Reported measurements

composition & method & unit cell \\
\hline
Fe5(PO4)4(OH)2(H2O)2 (giniite) & experiment & a = 14.25 Å, b = 5.15 Å, c = 10.35 Å \\
MnSb2Te4 (trigonal) & experiment & a = 4.25 Å, c = 40.87 Å \\
YCo4B (P6/mmm, CeCo4B type, 298 K) & experiment & c = 6.9 Å \\
LiCl (Fm-3m, rock-salt, salt in PDMS foam, dry N2, partly dehydrated, 323 K) & experiment & a = 5.14 Å \\
KY(WO4)2 (monoclinic) & experiment & a = 8.05 Å, b = 10.35 Å, c = 7.59 Å \\
NbC (cubic) & experiment & a = 4.47 Å \\
SiC (hexagonal, 8 atoms per cell) & experiment & a = 3.08 Å, c = 10.08 Å \\
Cu0.6Cd0.7In6Se10 (hexagonal) & experiment & a = 4.05 Å \\
Al2O3 (powder, δ, tetragonal) & experiment & a = 7.96 Å, c = 11.7 Å \\
CsPbIBr2 (Pm-3m, α (cubic perovskite), high-temperature phase) & experiment & a = 5.93 Å \\
C (P63/mmc, hexagonal diamond) & experiment & a = 2.52 Å \\
CaWO4 (tetragonal) & experiment & a = 5.24 Å, c = 11.38 Å \\
Pr1.106Fe4B4 (Fe-B sublattice subcell of composite structure, 298 K) & experiment & c = 3.9 Å \\
PrNi5 (P6/mmm, D2d) & experiment & a = 4.97 Å, c = 3.97 Å \\
Gd0.15Y0.21Ca0.433Sr0.207MnO3 (polycrystal, orthorhombic) & experiment & a = 5.35 Å, b = 5.37 Å, c = 7.57 Å \\
Yb2PdGe3 (P63/mmc, Lu2CoGa3 type) & experiment & a = 8.47 Å, c = 8.15 Å \\
Ho(OH)3 (P63/m, hexagonal) & experiment & a = 6.25 Å, c = 3.54 Å \\
SnO2 (tetragonal) & experiment & a = 4.75 Å, c = 3.19 Å \\
PrCl3(H2O)7 (triclinic Delauny cell, Z=2, 298 K) & experiment & a = 8.22 Å, b = 10.29 Å, c = 7.9 Å \\
Co2TiAl (Heusler) & experiment & a = 5.85 Å \\
Kr (Fm-3m, fcc, below -157.385 C) & experiment & a = 5.81 Å \\
GaSb (F-43m, zincblende, 293 K) & experiment & a = 6.12 Å \\
Na0.2Ca0.8Al1.8Si2.2O8 (bytownite) & experiment & a = 8.17 Å, b = 12.87 Å, c = 14.18 Å \\
La (hex) & experiment & a = 3.75 Å \\
YVSe2O8 (orthorhombic, space group Amb2 setting) & experiment & a = 10.4 Å, b = 7.59 Å, c = 7.83 Å \\
Pb21Sb23S55Cl (dadsonite) & experiment & a = 19.05 Å, b = 4.11 Å, c = 17.33 Å \\
Pr (Im-3m, bcc) & experiment & a = 4.12 Å \\
Bi1.6Pb0.4Sr2CaCu2O8 (2212, orthorhombic subcell of modulated structure, 298 K) & experiment & a = 5.4 Å, b = 5.44 Å, c = 30.5 Å \\
Ba(Bi0.5Nb0.5)O3 (Fm-3m, (NH4)3FeF6 type) & experiment & a = 8.63 Å \\
ErBa2Cu3O7 (ceramic, orthorhombic 1-2-3, oxygen content 7-delta) & experiment & a = 3.82 Å, b = 3.89 Å, c = 11.69 Å \\
ThIrGa (P-62m, Fe2P type, along a) & experiment & a = 7.22 Å \\
ThOF2 (orthorhombic) & experiment & a = 14.07 Å, b = 4.04 Å, c = 7.25 Å \\